Laboratory data

formula, source, Schottky barrier for electrons [eV]
"GaAs (n-type, typical value, with Au)", experimental, 0.9